{"formula": "Al (Fm-3m, fcc, lattice self-diffusion, for Al)", "source": "measured", "activation energy of diffusion [eV]": 1.28}
{"formula": "InSb (for In)", "source": "measured", "activation energy of diffusion [eV]": 4.3}
{"formula": "GaAs (fast component, anomalous diffusion, for Ag, 773 to 1433 K)", "source": "measured", "activation energy of diffusion [eV]": 0.8}
{"formula": "Ti (α, for N, 1173 to 1843 K)", "source": "measured", "activation energy of diffusion [eV]": 1.9622}